Experimental results

According to lab measurements, Pb (heat of atomization at 25 C, 298 K) has a cohesive energy of 195 kJ/mol.
According to lab measurements, V (enthalpy of atomization at room temperature, 298 K) has a cohesive energy of 515 kJ/mol.
In the laboratory, P (heat of atomization) shows a cohesive energy of 314.6 kJ/mol.
According to lab measurements, Zr (hexagonal, standard enthalpy of atomization at 298 K, 298 K) has a cohesive energy of 608.8 kJ/mol.
In the laboratory, Pu (enthalpy of atomisation at 298 K, 298 K) shows a cohesive energy of 364.4 kJ/mol.
According to lab measurements, Sr (enthalpy of sublimation or atomization) has a cohesive energy of 163 kJ/mol.
In the laboratory, Rb (atomisation enthalpy at 25 C, 298 K) shows a cohesive energy of 80.9 kJ/mol.
In the laboratory, Rb (atomisation enthalpy at 298 K from standard-state element, 298 K) shows a cohesive energy of 80.9 kJ/mol.
In the laboratory, Ca (enthalpy of atomisation at 298 K, 298 K) shows a cohesive energy of 179.3 kJ/mol.
According to lab measurements, Na (enthalpy of atomisation at 298 K, 298 K) has a cohesive energy of 107.5 kJ/mol.
According to lab measurements, Cu (enthalpy of atomization) has a cohesive energy of 338 kJ/mol.
According to lab measurements, C (approximate sublimation heat, diamond and graphite not distinguished) has a cohesive energy of 711 kJ/mol.
In the laboratory, V (atomization enthalpy of standard state, 298 K) shows a cohesive energy of 514.2 kJ/mol.
According to lab measurements, Sc (atomization enthalpy at 0 K, 0 K) has a cohesive energy of 376 kJ/mol.
In the laboratory, Rh (heat of atomisation) shows a cohesive energy of 556.5 kJ/mol.
According to lab measurements, Ge (atomisation enthalpy at 298 K, 298 K) has a cohesive energy of 375 kJ/mol.